Experimental results

CaMn(CO3)2 (at 589 nm, kutnahorite) | experimental | birefringence 0.19
Al2Be3Si6O18 (beryl, emerald variety, optically negative, natural stones) | experimental | birefringence 0.006
ZnO (approximate, visible spectrum) | experimental | birefringence 0.015
CaB2Si2O8 (at 589 nm, danburite, approximate, yellow natural gem) | experimental | birefringence 0.006
Al2O3 (R-3c, at 589 nm, corundum, Cr-doped (ruby), flux-grown) | experimental | birefringence 0.008
Ca3SiO5 | experimental | birefringence 0.009
Fe3(PO4)2(H2O)4 (at 589 nm, ludlamite) | experimental | birefringence 0.04
BaTiSi3O9 (benitoite) | experimental | birefringence 0.05